Values from experiment

Si (density-of-states) by measurement -> hole mass 0.56 m_e
HgTe (cubic) by measurement -> hole mass 0.6 m_e
InSb (4 K) by measurement -> hole mass 0.4 m_e
Si (conductivity (motion) effective mass) by measurement -> hole mass 0.39 m_e
Ge (heavy holes) by measurement -> hole mass 0.347 m_e
PbS (Fm-3m, NaCl type, transverse, 4.2 K) by measurement -> hole mass 0.075 m_e
GaAs (F-43m, zincblende, light holes) by measurement -> hole mass 0.08 m_e
PbSe (lightly doped, 300 K) by measurement -> hole mass 0.34 m_e
CdS (mean value) by measurement -> hole mass 0.6 m_e
ZnAs2 (P21/c, monoclinic) by measurement -> hole mass 2.45 m_e
InAs (from analysis with electron mass 0.021, light holes) by measurement -> hole mass 0.025 m_e
Ga0.47In0.53As (lattice-matched to InP, heavy holes) by measurement -> hole mass 0.5 m_e
CdTe (zincblende, approximate, heavy holes, 300 K) by measurement -> hole mass 0.8 m_e
Sn (α, density-of-states) by measurement -> hole mass 0.195 m_e
CdS (hexagonal (C6v), A band, in the basal plane) by measurement -> hole mass 0.7 m_e
Sb2Te2.95Se0.05 (8.4e+19 carriers per cm³, density-of-states, first valence band extremum (md1), p-type, 100 K) by measurement -> hole mass 0.6 m_e